## Nb (bcc, dilute solution, for N)
Experimental results
diffusion prefactor D0: 0.009 cm²/s

## Mo0.55W0.45 (polycrystal, for Mo, 2173 to 2673 K)
Experimental results
diffusion prefactor D0: 0.12 cm²/s

## Cu2O (for O, 1073 to 1323 K)
Experimental results
diffusion prefactor D0: 0.0065 cm²/s

## Ag0.55Mg0.45 (β, for Ag, 873 to 973 K)
Experimental results
diffusion prefactor D0: 0.686 cm²/s

## Ag (for Ag)
Experimental results
diffusion prefactor D0: 0.67 cm²/s

## InP (for Cu)
Experimental results
diffusion prefactor D0: 0.0038 cm²/s

## Fe0.2Ni0.8 (polycrystal, for Ni, 1286 to 1508 K)
Experimental results
diffusion prefactor D0: 4.8 cm²/s

## Zr (Im-3m, polycrystal, β, for U, 1223 to 1573 K)
Experimental results
diffusion prefactor D0: 8.15e-05 cm²/s

## Ag0.9984Sn0.0016 (for Ag, 973 to 1103 K)
Experimental results
diffusion prefactor D0: 0.132 cm²/s

## Au (for Sn, 972 to 1272 K)
Experimental results
diffusion prefactor D0: 0.04 cm²/s

## LaNi5H6.6 (β, for H, 230 to 280 K)
Experimental results
diffusion prefactor D0: 0.0008 cm²/s

## TaC (for C, 2073 to 2973 K)
Experimental results
diffusion prefactor D0: 1.04 cm²/s

## Ge (for Au)
Experimental results
diffusion prefactor D0: 225 cm²/s

## Ti (for Sn, 1223 to 1873 K)
Experimental results
diffusion prefactor D0: 0.00038 cm²/s

## InSb (average D at lower concentration, for Zn)
Experimental results
diffusion prefactor D0: 1.4e-07 cm²/s

## W (for Os, 2105 to 2928 K)
Experimental results
diffusion prefactor D0: 0.64 cm²/s

## Si (singly negative defect contribution to intrinsic diffusivity, for P)
Experimental results
diffusion prefactor D0: 4.44 cm²/s

## Fe0.942Ni0.058 (for Ni, 1425 to 1673 K)
Experimental results
diffusion prefactor D0: 2.11 cm²/s

## K0.61Na0.39AlSi3O8 (alkali feldspar, in air, for Ba, along perpendicular to [001])
Experimental results
diffusion prefactor D0: 2900 cm²/s

## Zn (P63/mmc, polycrystal, hcp, for Zn, 473 to 688 K)
Experimental results
diffusion prefactor D0: 0.19 cm²/s

## Zr (α, for N, 1623 to 1973 K)
Experimental results
diffusion prefactor D0: 0.3 cm²/s

## Ag (interdiffusion, 0-8.5 at.% Mn, for Mn, 849 to 1206 K)
Experimental results
diffusion prefactor D0: 0.18 cm²/s

## Ag (dilute, for Sb, 733 to 1223 K)
Experimental results
diffusion prefactor D0: 0.17 cm²/s

## Pb0.497Tl0.503 (polycrystal, for Pb, 479 to 596 K)
Experimental results
diffusion prefactor D0: 0.231 cm²/s